Values from experiment

Measurements on B (amorphous, brown powder) yield a density of 2.37 g/cm³.

By experiment, one obtains for ZrGeTe (tetragonal, X-ray density) a density of 7.66 g/cm³.